Values from experiment

formula, source, isomer shift [mm/s]
"(NH4)2SnCl6 (relative to SnO2, for Sn)", lab-measured, 0.48